| formula | diffusion prefactor D0 [cm²/s], lab-measured |
|---|---|
| CdTe (effective, at Cd pressure P(Cd, c.s.), for Ge, 903 to 1203 K) | 0.0016 |
| PbS (interstitial Cu+, for Cu, 373 to 673 K) | 0.005 |
| Fe0.247Ni0.753 (polycrystal, for Ni, 1258 to 1578 K) | 13 |
| CsCl (Pm-3m, CsCl structure, for Xe, 623 to 743 K) | 0.1 |
| PbS (1e+18 carriers per cm³, p-type, for Cu) | 0.00046 |
| Ni (chemical diffusion, dilute solute, for C, 1003 to 1293 K) | 2.5 |
| Ti (β, for Ti, 1173 to 1813 K) | 0.00036 |
| Li (normal isotopic composition, for Au, 318 to 423 K) | 0.21 |
| CsI (Pm-3m, CsCl structure, for Cs, 593 to 823 K) | 14 |
| Cu (Fm-3m, fcc, for Zn) | 0.34 |
| PbSe (Fm-3m, rock-salt, doped with 0.5 mol% Bi2Se3, for Pb, 673 to 1073 K) | 0.043 |
| KCl (low-temperature range, for Tl, 503 to 730 K) | 5.81e-11 |
| Zn (for Ni, in the basal plane, 563 to 663 K) | 0.43 |
| GaAs (for Sn) | 0.0006 |
| Fe (Fm-3m, γ, fcc, interstitial, for C) | 0.23 |
| Fe (fcc, interstitial diffusion, for H) | 0.0063 |
| Al0.449Ni0.551 (polycrystal, for Co, 1323 to 1623 K) | 0.0072 |
| NaAlSi3O8 (albite, from two temperatures only, for Na, 1123 to 1213 K) | 0.0021 |
| Ag (for Ag, 773 to 1173 K) | 0.9 |
| Te (for Te, in the basal plane, 573 to 673 K) | 39100 |
| Si (for Al, 1400 to 1700 K) | 4.8 |
| Ag (fcc, for Ag) | 0.72 |
| Si (diamond, self-diffusion, for Si) | 1460 |
| ThO2 (urania doped, up to 90% dense, reactor irradiated, for I, 1173 to 1373 K) | 1.1e-06 |